Reported measurements

compound, source, cohesive energy [kJ/mol]
"Sb (standard enthalpy of atomisation, 298 K)", experimental, 264
"U (standard sublimation enthalpy, 298 K)", experimental, 533
Cu (standard atomisation enthalpy), experimental, 338.3
"Te (enthalpy of atomization at 298 K, 298 K)", experimental, 196.73
"ZnS (enthalpy of atomisation at 298.15 K, 298.15 K)", experimental, 615.51
"Ra (standard enthalpy of atomisation, 298 K)", experimental, 161.9
"Rh (Fm-3m, fcc, heat of atomization at 298 K, 298 K)", experimental, 578
"Na (atomisation enthalpy at 298 K, 298 K)", experimental, 107.9
Ir (standard enthalpy of atomisation), experimental, 690
In (enthalpy of atomisation), experimental, 242.7
"Ba (atomization enthalpy at 25 C, 298 K)", experimental, 177.8
"Ni (enthalpy of sublimation at 298 K, 298 K)", experimental, 430
"V (bcc, atomisation enthalpy at 298 K, 298 K)", experimental, 513.8
Rh (fcc), experimental, 554
"Nd (heat of sublimation at 25 C, 298 K)", experimental, 323.6
"Al (heat of sublimation at 0 K, 0 K)", experimental, 312
"Na (enthalpy of atomization at 298 K, 298 K)", experimental, 109
"Os (enthalpy of atomization at room temperature, 298 K)", experimental, 789
SiC (enthalpy of atomization), experimental, 1230
"Pd (standard enthalpy of atomisation, 298 K)", experimental, 378
"Fe (Im-3m, bcc, standard enthalpy of atomization, 298 K)", experimental, 418
"Sn (atomization enthalpy at 298 K, 298 K)", experimental, 301.2
"Mg (atomisation enthalpy at 298.15 K, 298.15 K)", experimental, 148
"Sc (atomization enthalpy at 25 C, 298 K)", experimental, 377.8
Ta (standard enthalpy of atomisation), experimental, 774
"Au (enthalpy of atomization at 298 K, 298 K)", experimental, 366.1
Ti, experimental, 471
"Sn (β (white tin), standard enthalpy of atomization, 298 K)", experimental, 302
Sn, experimental, 301.5
"Xe (Fm-3m, fcc, extrapolated to 0 K and zero pressure, 0 K)", experimental, 16
"Sn (I41/amd, β (white), enthalpy of atomisation)", experimental, 301.3
"Ir (Fm-3m, ccp, standard enthalpy of atomisation at 298 K, 298 K)", experimental, 665.2